compound	pressure slope of the gap (experimental) [meV/GPa]
GaP (F-43m, (100) minimum)	-17